Reported measurements

| formula | core-level binding energy [eV], measured |
|---|---|
| Os (5p3/2, for Os) | 44.5 |
| FeS2 (Pa-3, pyrite, 2p3/2, FeS2 component of bio-oxidized surface, C 1s at 284.6 eV, for Fe) | 707 |